La₃In has no band gap: it is a metal. What is the band gap of La₃Pd₄Ge₄? It has none, as it is a metal.